| compound | hyperfine field [kOe], experimental |
|---|---|
| Ca0.3Y2.7Sn0.3Fe4.7O12 (garnet, octahedral a site, for Sn, 77 K) | 210 |
| Co2SnTi (for Sn, 77 K) | 76 |
| NiCr2O4 (powder, spinel, tetrahedral A site, for Ni, 4.2 K) | 440 |
| CaTi0.50Fe0.50O2.75 (octahedral site, for Fe, 4.2 K) | 490 |
| MnF2 (internal field, antiferromagnetic state, near 0 K, for Mn) | 650 |
| CuCr2Se4 (Fd-3m, spinel, A site, zero applied field, extrapolated to 0 K, for Cu, 0 K) | 71 |
| Fe3C (Pnma, cementite, D0_11, site II, for Fe, 298 K) | 208 |
| Fe0.71B0.29 (amorphous, film, centre of field distribution, sputtered film, for Fe) | 222 |
| Co (hcp, domain wall center, for Co, 298 K) | 218 |
| Eu3Fe5O12 (garnet, octahedral site, for Fe, 303 K) | 493 |
| Fe (Cu-65 impurity in Fe host, for Cu, 273 K) | 213 |
| Fe3O4 (magnetite, low-temperature orthorhombic form, Fe2+ on octahedral B sites, for Fe, 77 K) | 480 |
| Co (fcc, low temperature, zero applied field, for Co) | 218 |
| Fe (Fm-3m, γ, fcc, low temperature, stabilised fcc Fe, from line broadening, for Fe) | 18 |
| FeGe (P213, cubic B20 (FeSi type), for Fe, 16 K) | 115 |
| FeCr2S4 (Fd-3m, thiospinel (daubréelite), tetrahedral Fe2+ site, for Fe, 77 K) | 206 |
| Fe3(PO4)2(OH)2(H2O)6 (ferrostrunzite, Fe3+ at Fe(2) or Fe(1) site, component S2, for Fe, 5 K) | 479 |
| Mn0.2Zn0.8Fe2O4 (B site, fitted pattern 3, in 50 kOe applied field, for Fe, 30 K) | 375 |
| Fe (133Cs impurity implanted at room temperature, unannealed, intermediate-field site, vacancy-associated, for Cs) | 135 |
| BaZnFe6O11 (R-3m, Y-type hexagonal ferrite, for Fe, 86 K) | 485 |
| HgCr2Se4 (Fd-3m, polycrystal, spinel, isotropic part, for Cr, 4.2 K) | 197 |
| Rh2FeSn (Heusler, for Fe, 88 K) | 296 |
| PdEu2 (for Eu, 4.2 K) | 148 |
| Fe3B (Pnma, orthorhombic, Fe3C type, Fe I (8g) site, converted from NMR frequency, at 4.2 or 77 K, for Fe) | 254 |